Consider Sr2Ta2O7, which has an energy gap of 4.6 eV. Take the energy gap of ZrSiO4 to be 6.5 eV. E_g(CdTeO3) = 3.9 eV. The energy gap in LiTaO3 amounts to about 4.7 eV.